Laboratory data

Q: What unit cell has been measured for Fe23Ho6H12 (I4/mmm)?
A: a = 8.561 Å, c = 12.608 Å.

Q: What unit cell has been measured for Al2ErGe2 (P-3m1, powder, Al2CaSi2 type)?
A: a = 4.178 Å, c = 6.67 Å.

Q: What unit cell has been measured for Ca9.75Y0.5(VO4)7 (R3c, powder, whitlockite type)?
A: a = 10.81 Å, c = 37.895 Å.

Task: give the experimental result for ZnS (286 K).
Answer: unit cell a = 5.423 Å

Task: give the experimental result for SiO2 (high tridymite (β), hexagonal, high-temperature phase).
Answer: unit cell a = 5.03 Å, c = 8.22 Å

Q: What unit cell has been measured for Nd3(Fe0.93V0.07)29 (polycrystal, monoclinic Nd3(Fe,Ti)29 type)?
A: a = 10.65 Å, b = 8.57 Å, c = 9.74 Å.

Q: What unit cell has been measured for Gd2(WO4)3?
A: a = 7.656 Å, b = 11.413 Å, c = 11.388 Å.

Task: give the experimental result for Ca0.35Mn0.17Mg4.05Fe2.50Si7.9Al0.1O22(OH)2 (C-cummingtonite).
Answer: unit cell a = 9.516 Å, b = 18.139 Å, c = 5.311 Å